Be (I-70 grade, 298 K) by measurement -> heat capacity 17.35 J/(mol K)
TaS2 (298.15 K) by measurement -> heat capacity 69.9 J/(mol K)
Pd (Fm-3m, fcc (A1), 298 K) by measurement -> heat capacity 26.2 J/(mol K)
Gd3Ga5O12 (Ia-3d, garnet) by measurement -> heat capacity 384 J/(mol K)
Mg (293 K) by measurement -> heat capacity 24.77 J/(mol K)
Ag by measurement -> heat capacity 25.75 J/(mol K)
Cr2(SO4)3 (298 K) by measurement -> heat capacity 302.6 J/(mol K)
NaBO2 (R-3c, trigonal, 298 K) by measurement -> heat capacity 65.94 J/(mol K)
K (298 K) by measurement -> heat capacity 28.79 J/(mol K)
FeCl2 (298.15 K) by measurement -> heat capacity 76.3 J/(mol K)
Fe3Se4 (just below heat-capacity peak near 307 K, 297.63 K) by measurement -> heat capacity 220 J/(mol K)
NH4F (P63mc, wurtzite type (B4), 298 K) by measurement -> heat capacity 65.27 J/(mol K)
Rh (fcc) by measurement -> heat capacity 25.38 J/(mol K)
GaSb (298.15 K) by measurement -> heat capacity 48.5 J/(mol K)
SnCl2 (orthorhombic) by measurement -> heat capacity 80.64 J/(mol K)
Fe (at about 50 C, 323 K) by measurement -> heat capacity 25.7 J/(mol K)
NaNO2 (Imm2, β, 298 K) by measurement -> heat capacity 63.64 J/(mol K)
Be by measurement -> heat capacity 16.94 J/(mol K)
GaAs (F-43m, zincblende, 298 K) by measurement -> heat capacity 50.2 J/(mol K)
YF3 by measurement -> heat capacity 95.2 J/(mol K)
BaSi2O5 (298 K) by measurement -> heat capacity 134.2 J/(mol K)
CaWO4 (scheelite, 292 to 323 K) by measurement -> heat capacity 116 J/(mol K)
Na2SO4(H2O)10 (298 K) by measurement -> heat capacity 587 J/(mol K)
MnO2 (298.15 K) by measurement -> heat capacity 57.24 J/(mol K)